Experiments find that MgB2 (polycrystal, onset, undoped sintered sample) has a superconducting temperature of 38 K.